Be13Ca (Fm-3c, D2_3) was studied experimentally, and its unit cell equals a = 10.333 Å. Al0.36Sm3Ge0.98S7 (hexagonal) was studied experimentally, and its unit cell equals a = 9.964 Å, c = 5.768 Å.